Measured properties

Experiment gives ZnO (P63mc, wurtzite, average computed from measured stiffnesses) a Poisson's ratio of 0.356.

Experiments find that AlN (ceramic, hot-pressed) has a Poisson's ratio of 0.25.

Experiment gives Ti (nominal handbook value) a Poisson's ratio of 0.34.

Experiments find that NaAl11O17 (ceramic, beta alumina, nominal composition) has a Poisson's ratio of 0.25.

Experiment gives (NH4)2SO4 a Poisson's ratio of 0.32.

Experiments find that Cu (Hill average from measured single-crystal constants, 298 K) has a Poisson's ratio of 0.35.

Experiments find that Al (polycrystal, 673 K) has a Poisson's ratio of 0.36.

Experiment gives Cu (film, thin-film value used as simulation input) a Poisson's ratio of 0.352.